Measured properties

Measurements on C (film, evaporated carbon; averaged over plasmon momenta) yield a bulk plasmon energy of 20 eV.